Measured properties

Q: What static permittivity has been measured for Bi3.15Nd0.85Ti3O12 (ceramic)?
A: 158.

Q: What static permittivity has been measured for Na0.395K0.1Bi0.505Ti0.995Fe0.005O3 (ceramic, 298 K)?
A: 1250.

Task: give the experimental result for LiBr.
Answer: static permittivity 13.33

Q: What static permittivity has been measured for BaTi4O9 (ceramic, substrate, typical value)?
A: 37.

Task: give the experimental result for LiNbO3 (163° Y-cut transducer plate, along 163° rotated Y).
Answer: static permittivity 42.9

Q: What static permittivity has been measured for Na0.4975K0.4975Sr0.005Nb0.995Ti0.005O3 (ceramic, 98.4% dense)?
A: 412.

Q: What static permittivity has been measured for HIO3 (α, along a)?
A: 7.5.

Q: What static permittivity has been measured for SiO2 (amorphous, fused silica 915c, at 100 Hz, 298 K)?
A: 3.78.

Q: What static permittivity has been measured for HfO2 (tetragonal, approximate)?
A: 28.

Q: What static permittivity has been measured for Pb0.6Ba0.4Nb2O6 (ceramic, poled, constant stress, along poling axis)?
A: 1500.

Task: give the experimental result for CdCr2Se4 (295 K).
Answer: static permittivity 14.2

Task: give the experimental result for AgGaTe2 (in the basal plane, 300 K).
Answer: static permittivity 15

Q: What static permittivity has been measured for MgO (298 K)?
A: 9.6.

Task: give the experimental result for YMnO3 (hexagonal, small-signal, approximate, along c, 298 K).
Answer: static permittivity 20

Task: give the experimental result for (Pb0.25Ca0.75)(Ca0.33Nb0.67)O3 (ceramic, perovskite, microwave frequency, over 94% dense).
Answer: static permittivity 41.97

Task: give the experimental result for KH2PO4 (along c, 298 K).
Answer: static permittivity 20

Q: What static permittivity has been measured for S (at 0.1-1 kHz, along c, 298 K)?
A: 4.44.

Task: give the experimental result for BeO (ceramic, at 1 MHz, 99.5% pure, 298 K).
Answer: static permittivity 6.4

Q: What static permittivity has been measured for TlSbS2 (300 K)?
A: 11.891.

Task: give the experimental result for GaSb (F-43m, zincblende).
Answer: static permittivity 14.8

Task: give the experimental result for ZnO.
Answer: static permittivity 8.3

Task: give the experimental result for Ba2NaNb5O15 (orthorhombic, clamped (constant strain), along c, 296 K).
Answer: static permittivity 32

Q: What static permittivity has been measured for KH2PO4 (at 100 MHz, along c, 298 K)?
A: 20.2.

Task: give the experimental result for InP (77 K).
Answer: static permittivity 11.93